Values from experiment

- FeSO4(H2O)7 (at 671 nm, least principal value): refractive index (experimental) 1.4681
- Al2SiO4F2 (at 589 nm, topaz, least principal value): refractive index (experimental) 1.609
- CdSe (at 10600 nm, hexagonal (6mm), along c, 293 K): refractive index (experimental) 2.44
- SiO2 (quartz, visible light, rounded value): refractive index (experimental) 1.5
- CuSO4 (orthorhombic, single value listed): refractive index (experimental) 1.739
- NaClO4 (at 589 nm, orthorhombic, greatest principal value): refractive index (experimental) 1.473
- MgCO3 (R-3c, calcite type, geometric mean of ordinary (twice) and extraordinary indices): refractive index (experimental) 1.634
- Nb2O5 (film, conventionally deposited film of lower packing density): refractive index (experimental) 2.03
- NaBeSi3O7(OH) (at 589 nm, eudidymite, middle principal value): refractive index (experimental) 1.546
- MgF2 (film, optical coating): refractive index (experimental) 1.38
- Yb0.08Y0.92Al3(BO3)4 (at 706.25 nm, 8 at.% Yb on Y site, in the basal plane): refractive index (experimental) 1.7691
- Bi12GeO20 (long-wavelength electronic limit n_inf, extrapolated): refractive index (experimental) 2.37
- As2S3 (amorphous, at 2200 nm): refractive index (experimental) 2.38
- Al2O3 (R-3c, at 589 nm, corundum, ruby, approximate, in the basal plane): refractive index (experimental) 1.77
- SiC (F-43m, 3C): refractive index (experimental) 2.48
- InSb (F-43m, zincblende, about 540-590 nm where possible): refractive index (experimental) 4.22
- AlPO4(H2O)2 (P21/c, at 589 nm, metavariscite, greatest principal value): refractive index (experimental) 1.582
- MgCl2(H2O)6 (at 589 nm, bischofite, greatest principal value): refractive index (experimental) 1.525
- Mn3Al2Si3O12 (at 589 nm, spessartine garnet, natural gem): refractive index (experimental) 1.8
- (Na3PO4(H2O)11)4NaNO3 (at 589 nm, along c): refractive index (experimental) 1.45
- K2Cr2O7 (at 589 nm, α, triclinic, least principal value): refractive index (experimental) 1.7202
- ZrSiO4 (at 589 nm, zircon, least principal value): refractive index (experimental) 1.923
- CaSO4 (anhydrite, vibration parallel to x-axis, middle principal value): refractive index (experimental) 1.574
- Ca5(SiO4)2CO3 (P21/c, at 589 nm, paraspurrite, middle principal value): refractive index (experimental) 1.672
- Y3Al5O12 (at 628 nm, cubic garnet): refractive index (experimental) 1.8347
- Ca2Mg5Si8O22(OH)2 (C2/m, at 589 nm, tremolite, least principal value): refractive index (experimental) 1.6065
- Be4Si2O7(OH)2 (at 589 nm, bertrandite, greatest principal value): refractive index (experimental) 1.6145
- CaBa(CO3)2 (at 589 nm, alstonite, natural, 4.25 wt% SrO, middle principal value): refractive index (experimental) 1.671
- Ca2SiO4 (Pnnm, at 589 nm, β, middle principal value): refractive index (experimental) 1.738
- GaAs (F-43m, sphalerite, average between LO phonon and gap (n infinity), 298 K): refractive index (experimental) 3.3
- FeCr2O4 (at 589 nm, chromite, synthetic end member): refractive index (experimental) 2.12
- Ca5(PO4)3OH (at 589 nm, apatite, monoclinic, pseudohexagonal crystals, along c): refractive index (experimental) 1.644